Laboratory data

compound & method & Schottky barrier for electrons [eV] \\
\hline
Al2O3 (film, approximate, MOCVD film on GaN, reverse bias -1 V, with Ni) & experiment & 3.5 \\
SiC (P63mc, 4H, Si-face, hydrogen-terminated before metallization, with Ti) & experiment & 1.17 \\
CdTe (laterally homogeneous contact, extrapolated to ideality factor 1, with Fe) & experiment & 0.68 \\
ZnS (n-type, with Ag) & experiment & 1.9 \\